formula, source, activation energy of diffusion [eV]
"GaAs (self-diffusion, arsenic pressure dependent, for As)", measured, 3
"UO2.063 (powder, for O, 593 to 773 K)", measured, 1.3
"Zn (P63/mmc, hcp, for Zn)", measured, 0.98
"NaAlSi3O8 (for Na, 873 to 1213 K)", measured, 1.5
"Fe (0.02 wt% C, for C, 238 to 473 K)", measured, 0.87
"Hf (α, for O, 773 to 2073 K)", measured, 2.2
"SiC (P63mc, 4H, for C, 2123 to 2573 K)", measured, 7.4
"Al (fcc, for Ag)", measured, 1.2
"InAs (for As, 1013 to 1173 K)", measured, 4.5
"Si (interstitial impurity, for Na)", measured, 0.76
TiC (for C), measured, 4.6
"Al (dilute, for He, 723 to 873 K)", measured, 1.6
"SiO2 (amorphous, film, implanted, O2 ambient, As below 5e20 cm-3, for As)", measured, 3.7
"Si (neutral-defect contribution to intrinsic diffusivity, for P)", measured, 3.7
"NiO (bulk self-diffusion, for Ni)", measured, 2.6
"Cu (bulk (lattice) path, for Cu)", measured, 2.1